Values from experiment

formula & method & heat capacity [J/(mol K)] \\
\hline
Y2(SO4)3 (298 K) & experiment & 255.2 \\
Ta (commercial purity, 298 K) & experiment & 25.2 \\